Laboratory data

Task: give the experimental result for Cr (spin density wave along (001)).
Answer: magnetic order antiferromagnetic